Values from experiment

Ba3(PO4)2 was studied experimentally, and its melting point equals 1727 °C. NaCl was studied experimentally, and its melting point equals 798 °C. Tl4SnS3 (tetragonal, incongruent) was studied experimentally, and its melting point equals 353 °C. NH2SO3H (orthorhombic, melt decomposes) was studied experimentally, and its melting point equals 205 °C. As measured, InP (F-43m, zincblende, under 25 atm vapour pressure) is found to have a melting point of 1060 °C. As measured, Cr3C2 is found to have a melting point of 1820 °C. CdSnP2 (incongruent) was studied experimentally, and its melting point equals 570 °C. RbFe(SeO4)2(H2O)12 was studied experimentally, and its melting point equals 45 °C. As measured, Cu2HgSnSe4 (congruent) is found to have a melting point of 712 °C. TlNO2 (CsCl type) was studied experimentally, and its melting point equals 182 °C. As measured, P (white) is found to have a melting point of 44 °C. ZrCl4 (under elevated pressure) was studied experimentally, and its melting point equals 437 °C. MnO (Fm-3m, manganosite) was studied experimentally, and its melting point equals 1840 °C. As measured, Y2Si2O7 is found to have a melting point of 1777 °C. As measured, Mg(NO3)2(H2O)6 (nucleated commercial product, congruent) is found to have a melting point of 89 °C. Lu2SiO5 (Ce-doped scintillator) was studied experimentally, and its melting point equals 2050 °C. As measured, Ca2SiO4 (belite) is found to have a melting point of 2130 °C. BaTiO3 (hexagonal, congruent) was studied experimentally, and its melting point equals 1618 °C. Ni (commercial purity, 99.5% Ni) was studied experimentally, and its melting point equals 1453 °C. As measured, Ca0.6Na0.8Al2Si3.6O11.2 (labradorite) is found to have a melting point of 1400 °C. As measured, Pb2In3I13 (incongruent) is found to have a melting point of 186 °C. As measured, CsBF4 is found to have a melting point of 550 °C. NbBr5 was studied experimentally, and its melting point equals 265.2 °C. As measured, GaCl2OH is found to have a melting point of 120 °C.